Measured properties

## BiVO4 (Pbcn, at 589 nm, pucherite, middle principal value)
Measured results
refractive index: 2.5

## (NH4)MgPO4(H2O)6 (at 589 nm, struvite, greatest principal value, 298 K)
Measured results
refractive index: 1.5

## Li(N2H5)BeF4 (at 644 nm, greatest principal value)
Measured results
refractive index: 1.4038

## NH4HCO3 (at 589 nm, teschemacherite, greatest principal value)
Measured results
refractive index: 1.5545

## KNb0.37Ta0.63O3 (at 630 nm, cubic, in cubic state)
Measured results
refractive index: 2.29

## KI
Measured results
refractive index: 1.67

## Au (film, at 1950 nm, 298 K)
Measured results
refractive index: 1.3

## SrCO3 (at 589 nm, strontianite, middle principal value)
Measured results
refractive index: 1.664

## Ca(UO2)2(AsO4)2(H2O)8 (at 589 nm, least principal value)
Measured results
refractive index: 1.55

## ZnO (at 589 nm, in the basal plane)
Measured results
refractive index: 2

## ZrO2 (P21/c, at 589 nm, baddeleyite, average over directions)
Measured results
refractive index: 2.16

## Si (at 632.8 nm)
Measured results
refractive index: 3.875

## ZnTe (at 10600 nm, cubic)
Measured results
refractive index: 2.69

## CsBF4 (Pnma, at 589 nm, orthorhombic, approximate, same for all three axes)
Measured results
refractive index: 1.36

## MgF2 (film, deposited at 300 C, packing density about 0.98, approximate value)
Measured results
refractive index: 1.39

## NaCl (at 10600 nm)
Measured results
refractive index: 1.49